Experimental results

AlO(OH) (Pnma, powder, diaspore, Birch equation fit, 0 to 65 GPa) | lab-measured | pressure derivative of the bulk modulus 4.4